Reported measurements

According to lab measurements, FePt (polycrystal, A1 (disordered fcc), phase in multiphase ribbon annealed at 700 C, for Fe, 298 K) has a hyperfine field of 28 T.
In the laboratory, MgFe2O4 (spinel, tetrahedral site, formed in olivine heated 1 h at 1200 °C, for Fe, 298 K) shows a hyperfine field of 47 T.
According to lab measurements, Ni (dilute 86Sr impurity in Ni host, for Sr) has a hyperfine field of 5.4 T.
In the laboratory, GdFe4Al8 (I4/mmm, ThMn12 type, for Gd) shows a hyperfine field of 19 T.
In the laboratory, FeOOH (Pnma, goethite, saturation value extrapolated to 0 K, for Fe, 0 K) shows a hyperfine field of 51 T.
In the laboratory, RbFeF4 (extrapolated to 0 K, for Fe, 0 K) shows a hyperfine field of 54 T.
In the laboratory, SrFe10O19 (P63/mmc, powder, magnetoplumbite, 2a site, nominal Fe-deficient composition, for Fe, 298 K) shows a hyperfine field of 50 T.
According to lab measurements, BaFe12O19 (hexaferrite, 4f1 site, for Fe, 80 K) has a hyperfine field of 53 T.